composition	superconducting temperature (measured) [K]
V3Ge (Pm-3n, A15)	6.8
CaOs4P12 (Im-3, filled skutterudite, bulk transition)	2.5
YBa2Cu3O6.37 (midpoint, Cu-O chains ordered by room-temperature anneal, p = 0.063 per CuO2)	20.2
MgB2 (polycrystal)	38.4
YBa2Cu3O7 (film, onset, 300 nm c-axis film on YSZ-buffered Si)	92
La1.8Sr0.2CuO4 (approximate)	30
Hg0.7Pb0.3Ba2Ca2Cu3O8 (tetragonal)	130
Nb3Ge (Pm-3n, film, A15, metastable, expanded epitaxial film)	22
Ba0.6K0.4BiO3 (Pm-3m, cubic perovskite, approximate)	30
Dy1.2Mo6S8 (R-3, Chevrel)	2.1
TmNi2B2C	10.9
Sr4Ti1.2Cr0.8O6Fe2As2 (P4/nmm)	6